Laboratory data

[measured] Rh ((100) face, low coverage, for CO): heat of adsorption = 121 kJ/mol
[measured] Al (polycrystal, zero coverage limit, for O2, 298 K): heat of adsorption = 525 kJ/mol
[measured] Au (for CO): heat of adsorption = 37.7 kJ/mol
[measured] Pt ((110) face, for CO): heat of adsorption = 130 kJ/mol
[measured] Rh (chemisorption, for O2): heat of adsorption = 317.7 kJ/mol
[measured] Ni (for O2): heat of adsorption = 628 kJ/mol
[measured] FeSbO4 (powder, butadiene, weak adsorption sites, for C4H6): heat of adsorption = 42.8 kJ/mol
[measured] Ag (dissociative, for O2): heat of adsorption = 175 kJ/mol
[measured] Cr (polycrystal, zero coverage limit, for O2, 298 K): heat of adsorption = 730 kJ/mol
[measured] Ti (initial heat of chemisorption, for O2): heat of adsorption = 986.8 kJ/mol
[measured] Ta (polycrystal, low coverage, for CO, 298 K): heat of adsorption = 560 kJ/mol
[measured] Ni ((110) face, isosteric, approximate, constant up to coverage 0.5, excluding defect sites, for N2): heat of adsorption = 40 kJ/mol
[measured] Mo (polycrystal, low coverage, for CO, 298 K): heat of adsorption = 310 kJ/mol
[measured] Cr2O3 ((001) face, for H2O): heat of adsorption = 53.2 kJ/mol
[measured] Mn (for O2): heat of adsorption = 630 kJ/mol
[measured] SiO2 (silicalite (MFI), microporous pure-silica zeolite, zero loading, for N2): heat of adsorption = 16 kJ/mol
[measured] Al2O3 (physisorption, for Ar): heat of adsorption = 11.76 kJ/mol
[measured] Pd ((111) face, for H2): heat of adsorption = 86.9 kJ/mol
[measured] KCl ((100) face, for Ar): heat of adsorption = 8.79 kJ/mol
[measured] W (polycrystal, low coverage, for O2, 298 K): heat of adsorption = 845 kJ/mol
[measured] Mo (initial heat on filament, dissociative, per N2, for N2, 298 K): heat of adsorption = 289 kJ/mol
[measured] FePO4 (powder, but-1-ene on oxide catalyst, for C4H8): heat of adsorption = 25.2 kJ/mol
[measured] W ((100) face, desorption energy from fit to surface lifetime, for H, 300 K): heat of adsorption = 268 kJ/mol
[measured] W ((100) face, single W adatom binding energy, derived from desorption field, for W): heat of adsorption = 775 kJ/mol
[measured] W ((100) face, molecular gamma-state (precursor), not dissociative chemisorption, for N2): heat of adsorption = 43 kJ/mol
[measured] W (physisorption, for Ar): heat of adsorption = 7.94 kJ/mol
[measured] Ni (initial heat of chemisorption, for O2): heat of adsorption = 627.2 kJ/mol
[measured] TiO2 (I41/amd, powder, anatase, 4-coordinated Ti4+ sites at steps, corners and kinks of nanocrystals, outgassed at 673 K, for CO, 303 K): heat of adsorption = 69 kJ/mol
[measured] Fe3O4 (film, (111) face, partially dissociated at Fe cation sites, 280 K desorption peak, for H2O): heat of adsorption = 93.8 kJ/mol
[measured] Mo (polycrystal, low coverage, for N2, 298 K): heat of adsorption = 272 kJ/mol
[measured] Pd ((111) face, for CO): heat of adsorption = 142 kJ/mol
[measured] Pt ((111) face, low coverage, isosteric, approximate, for CO): heat of adsorption = 140 kJ/mol